Values from experiment

formula	activation energy of diffusion (measured) [eV]
Tl (α, for Tl, along c)	0.99304
Fe (fcc, for H)	0.4467